## InAs (4.2 K)
Measured results
zone-centre TO phonon: 218.9 cm⁻¹

## KBr (Fm-3m, NaCl structure)
Measured results
zone-centre TO phonon: 114.8 cm⁻¹